Experimental results

According to lab measurements, KClO4 (at 589 nm, orthorhombic, least principal value, 298 K) has a refractive index of 1.5. According to lab measurements, CaSiO3 (at 589 nm, wollastonite, natural, near-ideal composition, middle principal value) has a refractive index of 1.6. In the laboratory, CuSO4(H2O)5 (at 589 nm, chalcanthite, single value for anisotropic crystal) shows a refractive index of 1.5. According to lab measurements, Ca(IO3)2(H2O)6 (at 1064 nm, least principal value) has a refractive index of 1.6. According to lab measurements, Mg2SiO4 (at 589 nm, orthorhombic) has a refractive index of 1.6. According to lab measurements, Ge (at 5000 nm) has a refractive index of 4. According to lab measurements, Ca2Al2SiO7 (at 589 nm, gehlenite, in the basal plane) has a refractive index of 1.7. In the laboratory, Na2Sr2Al2PO4F9 (P21/c, at 589 nm, bøggildite, middle principal value) shows a refractive index of 1.5. According to lab measurements, MgF2 (at 4000 nm, Irtran 1, 298 K) has a refractive index of 1.4. According to lab measurements, KAlSiO4 (at 589 nm, kaliophilite, in the basal plane, 298 K) has a refractive index of 1.5. According to lab measurements, Pt (at 589 nm) has a refractive index of 2.1. In the laboratory, Ca4B10O19(H2O)7 (at 589 nm, priceite, natural, Furnace Creek, middle principal value) shows a refractive index of 1.6. In the laboratory, As2S3 (at 589 nm, orpiment, middle principal value) shows a refractive index of 2.8. In the laboratory, MnSiO3 (at 589 nm, rhodonite, middle principal value) shows a refractive index of 1.7. According to lab measurements, Na2B5O8(OH)(H2O) (P21/c, at 589 nm, biringuccite, greatest principal value) has a refractive index of 1.6. In the laboratory, KAlSi2O6 (leucite, visible light) shows a refractive index of 1.5. In the laboratory, FeCO3 (at 589 nm, siderite, greatest principal value) shows a refractive index of 1.9. In the laboratory, Al6Si2O13 (at 589 nm, 3/2 mullite, least principal value) shows a refractive index of 1.6. According to lab measurements, AgCl (at 20000 nm, 293 K) has a refractive index of 1.9. In the laboratory, BaSi2O4(OH)2(H2O)2 (P21/c, at 589 nm, krauskopfite, middle principal value) shows a refractive index of 1.6. In the laboratory, Al2SiO5 (at 589 nm, fibrolite (sillimanite), mean of principal indices) shows a refractive index of 1.7. According to lab measurements, CaSnSiO5 (at 589 nm, malayite, greatest principal value) has a refractive index of 1.8. In the laboratory, CaSO4(H2O)2 (at 434 nm, gypsum, middle principal value) shows a refractive index of 1.5. In the laboratory, Au (film, at 10000 nm, thick annealed film) shows a refractive index of 7.4. In the laboratory, HgO (Pnma, at 671 nm, montroydite, least principal value) shows a refractive index of 2.4. In the laboratory, Tm2O3 (at 589 nm, C-type) shows a refractive index of 2. According to lab measurements, Be3Al2Si6O18 (P6/mcc, at 589 nm, beryl, natural emerald (Poona, Australia), Cr-bearing, along c) has a refractive index of 1.6. In the laboratory, C0.773H0.227 (amorphous, film, at 550 nm, ta-C:H, ion beam deposited from C6H6 at 2 kV) shows a refractive index of 2.2. In the laboratory, ZnO (film, at 632.8 nm, CVD epitaxial film on sapphire) shows a refractive index of 2. According to lab measurements, K0.8Na0.2Ba2Nb5O15 (at 633 nm, tetragonal tungsten bronze, along c, 298 K) has a refractive index of 2.2. According to lab measurements, RbFe(SO4)2(H2O)12 (at 589 nm, alum) has a refractive index of 1.5. In the laboratory, Se (at 10000 nm, trigonal, constant over 9-23 um, in the basal plane) shows a refractive index of 2.8.